Experiments find that Co (polycrystal, annealed, 99.7% Co) has a density of 8.9 g/cm³.
Experiments find that Tm2PbSe4 (orthorhombic, calculated from X-ray cell) has a density of 7.6 g/cm³.
Experiments find that CrN (cubic, theoretical (fully dense) density) has a density of 6.1 g/cm³.
Experiments find that Ce2(SO4)3(H2O)9 (hexagonal) has a density of 2.8 g/cm³.
Experiments find that Nd2AlO3N (tetragonal, experimental, not X-ray) has a density of 7 g/cm³.
Experiments find that Cs2ZnGe3Te8 (orthorhombic, calculated from X-ray cell) has a density of 5.2 g/cm³.
Experiments find that Se (gray trigonal, listed as specific gravity) has a density of 4.8 g/cm³.
Experiments find that Ca0.607Mg0.764Fe0.453Al0.273Ti0.081Cr0.036Si1.786O6 (C2/c, augite, X-ray density from cell) has a density of 3.5 g/cm³.
Experiment gives (NH4)2PtCl4 a density of 2.9 g/cm³.
Experiments find that K2Fe(SO4)2(H2O)6 (monoclinic) has a density of 2.2 g/cm³.
Experiments find that CaAl2(SiO4)(OH)4 (I41/a, chantalite, calculated from X-ray cell) has a density of 3 g/cm³.
Experiments find that As4S3 (dimorphite (II), synthetic) has a density of 3.6 g/cm³.
Experiments find that Sn (gray tin, α) has a density of 5.8 g/cm³.
Experiment gives Ti0.9064Cr0.0936 (bcc, brine quenched) a density of 4.7 g/cm³.
Experiment gives Ce0.9Gd0.1O1.95 (powder, supplier's value) a density of 7.2 g/cm³.
Experiments find that HfO2 (tetragonal, theoretical density) has a density of 10 g/cm³.
Experiment gives La2LiHO3 (orthorhombic, approximate value) a density of 6.4 g/cm³.
Experiment gives Zr2InN (211 MAX phase, theoretical density from lattice parameters) a density of 7.5 g/cm³.
Experiments find that (CaO)5(SiO2)6(H2O) (9 A tobermorite) has a density of 2.7 g/cm³.
Experiment gives Rb2O3 (cubic, 273 K) a density of 3.5 g/cm³.
Experiment gives MnSiO3 (rhodonite, natural crystals, may contain Ca) a density of 3.7 g/cm³.
Experiments find that MoSi2 (I4/mmm, tetragonal) has a density of 6.2 g/cm³.
Experiment gives Co(IO3)2(H2O)2 a density of 4.2 g/cm³.
Experiments find that Sr (given as specific gravity) has a density of 2.6 g/cm³.